composition	density (experimental) [g/cm³]
LiAlSiO4 (low eucryptite, trigonal, 293 K)	2.7
WB4 (P63/mmc)	10
NH3 (solid, solid at melting point, 195.4 K)	0.82
AgSbSe2	6.6
SrBr2(H2O)6	2.4
ThSe0.9 (Fm-3m, NaCl type, observed density, Th-rich phase limit)	9.9
Bi2S3 (bismuthinite, native mineral, specific gravity)	6.6
SiO2 (α-cristobalite (low))	2.3
W (initial density of shock-test sample)	19
ZnSb (orthorhombic)	6.4
FeO (Fm-3m, wüstite, actual composition about Fe0.95O)	5.7
Li3PO4 (Pmn21, lithiophosphate, X-ray density from cell)	2.5
GaN (hexagonal)	6.2
PuF4(H2O)2.5 (298 K)	4.9
FeSi (P213, FeSi type (B20))	6.2
GeAs (C2/m, SiAs type, directly measured density)	5.4
Fe3Si (293 K)	7.2
SrC2	3.3
Pb3MgTa2O9 (cubic perovskite)	9.7
GeI4	4.4
Ca2BAsO4(OH)4 (I-4, cahnite)	3.2
Ca(OH)2 (hexagonal)	2.2
Ag2S (argentite)	7.2
Y2O2S (powder, Tb-doped phosphor)	4.9
PdSi	7.7
HgI2 (P42/nmc, red tetragonal)	6.4
Ce (cubic)	6.8
Ge0.2Na0.8Sb0.8Te1.8 (cubic, calculated from lattice parameters; quenched, metastable)	5.4
SiO2 (α-tridymite (low))	2.3
Al (theoretical full density)	2.7
TbB4	6.6
CaAl2Si6O16(H2O)5 (goosecreekite)	2.2